| composition | saturation moment per atom [μB], measured |
|---|---|
| Gd2Fe14B (4.2 K) | 1.04 |
| CuFe2O4 | 0.186 |
| CoFe2O4 (Fd-3m, spinel) | 0.471 |
| Dy (0 K) | 10.2 |
| Ni0.909Pt0.091 | 0.55 |
| Ho (P63/mmc, hcp) | 10.34 |
| Mn2CoAl (F-43m, inverse Heusler) | 0.5 |
| Ni2MnSn (Fm-3m, L2_1 Heusler) | 1.05 |
| Co2NbSn | 0.172 |
| CuFe2O4 (spinel, after slow cooling, 0 K) | 0.186 |
| FePd3 (Pm-3m, Cu3Au type (L1_2)) | 0.975 |
| Rh1.6Ni0.4MnSn (Fm-3m, L2_1 Heusler) | 1.01 |
| Fe0.96Ir0.04 | 2.25 |
| HoAl2 (4.2 K) | 3.05 |
| Rh2MnGe (Fm-3m, L2_1) | 1.07 |
| MnAs0.9P0.1 (MnP type, field-induced ferromagnetic state, double helical at zero field) | 0.8 |